Measured properties

According to lab measurements, Ta (from specific heat between 1/3 and 2/3 of theta, calorimetric) has a Debye temperature of 245 K.
According to lab measurements, Mn (I-43m, α, mean over all sites, diffraction) has a Debye temperature of 394 K.
In the laboratory, Zn (non-cubic crystal, approximate average value, calorimetric) shows a Debye temperature of 220 K.
In the laboratory, YBa2(Cu0.985Fe0.015)3O7 (Fe-site Debye temperature from 57Fe; oxygen content 7-delta) shows a Debye temperature of 430 K.